Reported measurements

GaAs ((110) face, p-type, atomically clean surface, with Au, 300 K) by measurement -> Schottky barrier for holes 0.42 eV